{"formula": "Pt (298 K)", "source": "measured", "Vickers hardness [kgf/mm²]": 50}